{"formula": "Mo ((110) face, beta state, for N2)", "source": "experimental", "heat of adsorption [kcal/mol]": 81}